{"formula": "GaAs (hole level, for Cu)", "source": "measured", "defect level above the valence band [eV]": 0.14}